Reported measurements

BeO by measurement -> zone-centre TO phonon 21 THz
C (Fd-3m, diamond, type IIa, zone-centre optical phonon) by measurement -> zone-centre TO phonon 40 THz
AlSb by measurement -> zone-centre TO phonon 9.6 THz